Task: give the experimental result for Sr3CaTa2O9 (ceramic, perovskite, microwave, 7 GHz).
Answer: static permittivity 22

Q: What static permittivity has been measured for AlSb (F-43m, zincblende)?
A: 11.

Task: give the experimental result for Pb5(PO4)3Cl (pyromorphite, at about 100 MHz, in the basal plane).
Answer: static permittivity 26

Task: give the experimental result for Pb(Ti0.48Zr0.52)O3 (ceramic, perovskite, tetragonal, poled, free (constant stress), perpendicular to poling axis, in the basal plane).
Answer: static permittivity 1180

Task: give the experimental result for Al2O3 (film, at 1 MHz, plasma-anodised film).
Answer: static permittivity 10

Task: give the experimental result for BaCl2 (at 60 MHz, 298 K).
Answer: static permittivity 11

Q: What static permittivity has been measured for Si3N4 (amorphous, film, CVD, at 1 MHz, approximate)?
A: 7.

Task: give the experimental result for Cu2S (chalcocite, real part at 0.915 GHz, lossy mineral sample, 298 K).
Answer: static permittivity 17

Q: What static permittivity has been measured for ZnO (P63mc, film, wurtzite, typical value, (001)-textured film, along c)?
A: 11.

Q: What static permittivity has been measured for SiO?
A: 4.9.

Task: give the experimental result for SiO2 (amorphous, film, thermally grown oxide, approximate).
Answer: static permittivity 3.8

Task: give the experimental result for Pb0.2Ca0.8Zr0.2Fe0.4Nb0.4O3 (ceramic, at microwave frequency).
Answer: static permittivity 55

Q: What static permittivity has been measured for PbZr0.95Ti0.05O3 (ceramic)?
A: 295.

Q: What static permittivity has been measured for Ba3ZnNb2O9 (ceramic, perovskite, 9.5 GHz, annealed in N2)?
A: 41.

Task: give the experimental result for Pb(Ti0.46Zr0.54)O3 (ceramic, rhombohedral perovskite, free, parallel to poling axis).
Answer: static permittivity 450

Q: What static permittivity has been measured for TiO2 (titania, at 1 MHz and 100 MHz)?
A: 100.